Fe (wire or whisker, 298 K) was studied experimentally, and its Young's modulus equals 220 GPa.
MgF2 (film, evaporated film) was studied experimentally, and its Young's modulus equals 117 GPa.
As measured, Mg (polycrystal, commercial purity, as cast) is found to have a Young's modulus of 45 GPa.
As measured, C (graphite, whisker, tensile along whisker axis) is found to have a Young's modulus of 1000 GPa.
Al (Fm-3m, polycrystal, fcc, 298 K) was studied experimentally, and its Young's modulus equals 69 GPa.
CeO2 (ceramic, 297 K) was studied experimentally, and its Young's modulus equals 200 GPa.
As measured, Ge (along [100], 77 K) is found to have a Young's modulus of 104.2 GPa.
Ti (annealed) was studied experimentally, and its Young's modulus equals 116 GPa.